Measured properties

composition, source, Vickers hardness [kgf/mm²]
"Rh (99.6% purity, vacuum annealed 1.5 h at 1600 C, 293 K)", experimental, 127
"Ti0.5Nb0.5 (polycrystal, β, annealed 800 C, water quenched)", experimental, 147
"W (polycrystal, 400 g load, electron beam melted)", experimental, 363
"C (diamond, HV 1 (1 kgf load))", experimental, 10000
"Au (Fm-3m, fcc, annealed, approximate)", experimental, 25
Ba, experimental, 4.2
"Ti30.2Al9.8Zr1.6Nb9.5N48.9 (Fm-3m, film, NaCl type, arc ion plated on WC-8%Co, -200 V bias)", experimental, 3450
"Ti (polycrystal, high-purity titanium, 0% Al)", experimental, 100
Ni36Fe32Cr14P12B6 (amorphous), experimental, 863
TaB, experimental, 2200
Pb (298 K), experimental, 5
"Ti50Be40Zr10 (amorphous, metallic glass)", experimental, 730
"Si3N4 (ceramic, hot-pressed, commercial ceramic, 298 K)", experimental, 1420
"WC (approximate, carbide in tool steel)", experimental, 2400
"Al2O3 (ceramic, sintered, 99.8% pure, density 3.82 g/cm3)", experimental, 1660
"Mg (polycrystal, hot-extruded, 0.42% porosity)", experimental, 37